Reported measurements

[measured] Fe7Si8O22(OH)2 (grunerite, relative to metallic Fe; Fe2+ at M4 site, for Fe, 298 K): isomer shift = 1.1 mm/s
[measured] Zn (dilute 197Au impurity in the host lattice, against metallic gold, for Au): isomer shift = 3.4 mm/s
[measured] KSn2F5 (against alpha-Sn, for Sn, 80 K): isomer shift = 1.21 mm/s
[measured] Y1.5Gd1.5Al0.6Cr0.6Fe3.8O12 (Ia-3d, powder, garnet, against α-Fe at room temperature; tetrahedral (d) site, for Fe, 298 K): isomer shift = 0.17 mm/s
[measured] Y3Fe5O12 (Ia-3d, powder, garnet, 24(d) site, relative to alpha-Fe at room temperature, for Fe, 298 K): isomer shift = 0.16 mm/s
[measured] SrFeO3 (perovskite, relative to Fe foil, high-spin Fe4+, for Fe, 4.2 K): isomer shift = 0.15 mm/s
[measured] FeNb0.8W0.2O4 (intermediate-valence Fe doublet, relative to Rh matrix, for Fe, 300 K): isomer shift = 0.46 mm/s
[measured] FeOOH (β, against sodium nitroprusside, for Fe, 298 K): isomer shift = 0.64 mm/s
[measured] FeSiO3 (pyroxene, against Fe metal; octahedral Fe2+, smaller-splitting site, for Fe, 77 K): isomer shift = 1.26 mm/s
[measured] KI (129I, relative to ZnTe source, for I): isomer shift = -0.45 mm/s
[measured] KAl3Si3O10(OH)2 (muscovite, relative to metallic iron; Fe3+ impurity, cis octahedral site, for Fe, 298 K): isomer shift = 0.37 mm/s
[measured] Y2Fe17 (P63/mmc, Th2Ni17 type, relative to alpha-Fe, 6g site, for Fe, 85 K): isomer shift = -0.127 mm/s
[measured] Ga2Se3 (relative to 57Co in Cr; dilute Fe impurity, 2 at.% 57Fe added, for Fe, 80 K): isomer shift = 0.65 mm/s
[measured] Fe0.9Ir0.1 (191Ir 129 keV line, against 191Os/Os source, for Ir, 4.2 K): isomer shift = 0.098 mm/s
[measured] CaLaBaCu2.97Fe0.03O7 (P4/mmm, relative to metallic Fe at RT; doublet F/C, Fe at Cu(2) site, for Fe, 298 K): isomer shift = 0.182 mm/s
[measured] Ti (dilute 57Fe impurity in host metal, relative to metallic iron, for Fe, 298 K): isomer shift = -0.041 mm/s
[measured] RbSb4F13 (relative to InSb, for Sb): isomer shift = -5.85 mm/s
[measured] Sm2(SO4)3(H2O)8 (relative to 149Eu in EuF3 source, for Sm): isomer shift = -0.01 mm/s
[measured] Fe79P5B16 (amorphous, average, relative to pure iron, for Fe, 298 K): isomer shift = 0.1 mm/s
[measured] Fe5Ge3 (P63/mmc, B8_2, 2d site, relative to iron, for Fe, 520 K): isomer shift = 0.13 mm/s
[measured] Na3H2IO6 (127I, relative to ZnTe, for I): isomer shift = 1.02 mm/s
[measured] FeS2 (powder, pyrite, relative to alpha-iron; in ore sample, for Fe, 300 K): isomer shift = 0.35 mm/s
[measured] Fe3O4 (powder, magnetite, A site, against alpha-Fe at room temperature; magnetite crystallised in quenched slag, for Fe, 298 K): isomer shift = 0.27 mm/s
[measured] TbFe4B4 (R1+eFe4B4 tetragonal (eta phase), relative to iron at room temperature; approximate formula, slight rare-earth excess, for Fe, 300 K): isomer shift = 0.018 mm/s
[measured] K3Fe(CN)6 (against sodium nitroprusside, for Fe): isomer shift = 0.13 mm/s
[measured] Eu(OH)2 (151Eu, Eu2+, against Eu2O3, for Eu, 298 K): isomer shift = -14.9 mm/s
[measured] Fe3(PO4)2(H2O)4 (ludlamite, Fe2+ at M2 site, relative to room-temperature alpha-Fe, for Fe): isomer shift = 1.23 mm/s
[measured] Fe0.861Mn0.139 (polycrystal, bcc, relative to alpha-Fe; Fe with 2 or more Mn nearest neighbours, for Fe, 298 K): isomer shift = -0.014 mm/s
[measured] NpC (relative to NpO2, for Np, 4.2 K): isomer shift = -12 mm/s
[measured] Tl2Ca2Ba2(Cu0.98Fe0.02)3O10 (powder, 2223, tetragonal, relative to α-Fe; doublet 1, 52% area, for Fe, 298 K): isomer shift = 0.053 mm/s
[measured] Fe2.82O4 (spinel, relative to iron, octahedral B-site Fe3+, for Fe, 298 K): isomer shift = 0.39 mm/s
[measured] TiFe (Pm-3m, CsCl type, relative to α-Fe, for Fe, 298 K): isomer shift = -0.15 mm/s